compound	linear thermal expansion coefficient (lab-measured) [10⁻⁶/K]
Cr3C2 (ceramic, 293 to 1273 K)	11.77
MgAl2O4 (ceramic, spinel, 298 to 1773 K)	10.2
Al2O3 (ceramic, 298 to 1723 K)	9.02
ZrO2 (293 to 1273 K)	10
BeO (ceramic, 99.4% purity, 298 to 423 K)	6.4
NiFe2O4 (spinel)	10
SiO2 (cristobalite, cubic, 603 to 1673 K)	1.4
Sr2TiO4 (I4/mmm, powder, K2NiF4 type, along c, 298 to 1273 K)	12.7